- Y0.7Pr0.3Ba2Cu3O7 (Pmmm, polycrystal, resistive onset, oxygen content 7-δ): superconducting temperature (experimental) 63 K
- GdBa2Cu3O7 (50% of resistive transition): superconducting temperature (experimental) 93 K
- KHgC4 (stage-1 graphite intercalation compound, approximate value): superconducting temperature (experimental) 0.8 K
- YBa2Cu3O7 (ceramic, onset; oxygen content nominal): superconducting temperature (experimental) 91 K